Reported measurements

By experiment, one obtains for HoBa2Cu3O7 (average of several reports) a unit cell of a = 3.84 Å, b = 3.87 Å, c = 11.62 Å.
Measurements on PbFe12O19 (P63/mmc, magnetoplumbite, along c) yield a unit cell of c = 23.07 Å.
Measurements on K6LiFe23S26Cl (Pm-3m, powder, djerfisherite) yield a unit cell of a = 10.35 Å.
Measurements on Ca9.7Ag0.3(PO4)6(OH)1.7 (P63/m, apatite) yield a unit cell of a = 9.44 Å, c = 6.9 Å.